Laboratory data

Pb (initial density of shock samples) by measurement -> density 11 g/cm³
CuInS2 (1148 K) by measurement -> density 4.7 g/cm³
N2 (solid) by measurement -> density 1 g/cm³
Ni0.780Cr0.220 by measurement -> density 8.5 g/cm³
GaNH4(SO4)2(H2O)12 (298 K) by measurement -> density 1.8 g/cm³
SnO2 (P42/mnm, cassiterite, 299 K) by measurement -> density 7 g/cm³
NaAlSi2O6(H2O) (analcime, specific gravity) by measurement -> density 2.3 g/cm³
Li (298 K) by measurement -> density 0.53 g/cm³
Lu (given as specific gravity) by measurement -> density 9.8 g/cm³
Mg(OH)2 (brucite, given as specific gravity) by measurement -> density 2.4 g/cm³
Cs8(UO2)4(WO4)4(WO5)2 (P21/c, monoclinic, X-ray density) by measurement -> density 6.1 g/cm³
Cu2HgGeTe4 (tetragonal, calculated from X-ray cell) by measurement -> density 6.7 g/cm³